Reported measurements

[experimental] NdNi5Sn (P63/mmc, CeNi5Sn type): unit cell = a = 4.92 Å, c = 19.73 Å